Measured properties

Al2O3 (ceramic, 99.5% alumina) was studied experimentally, and its heat capacity equals 80 J/(mol K).

Gd (293 K) was studied experimentally, and its heat capacity equals 36.2 J/(mol K).